{"formula": "Cu (film, at 10000 nm, freshly evaporated mirror coating)", "source": "experimental", "reflectance [%]": 98.9}
{"formula": "Cu2O (cuprite, visible light)", "source": "experimental", "reflectance [%]": 27.1}
{"formula": "TiO2 (P42/mnm, at 540 nm, rutile, maximum)", "source": "experimental", "reflectance [%]": 24}
{"formula": "Te (P3121, at 620 nm, trigonal, in the basal plane)", "source": "experimental", "reflectance [%]": 58.3}